- Ta (for H): activation energy of diffusion (experimental) 15 kJ/mol
- Ca5(PO4)3F (fluorapatite, diffusion of water, for H2O): activation energy of diffusion (experimental) 205 kJ/mol
- MgO (for Ca, 1183 to 1973 K): activation energy of diffusion (experimental) 205.59 kJ/mol
- Zr (β, solid solution range, for N, 1193 to 1913 K): activation energy of diffusion (experimental) 128.5 kJ/mol
- Sn (for Ni, in the basal plane, 393 to 473 K): activation energy of diffusion (experimental) 54.2 kJ/mol
- Co (β, for Co): activation energy of diffusion (experimental) 273 kJ/mol
- Pd (low hydrogen concentration, for D): activation energy of diffusion (experimental) 20.5 kJ/mol
- Fe (bcc, for C): activation energy of diffusion (experimental) 84.02 kJ/mol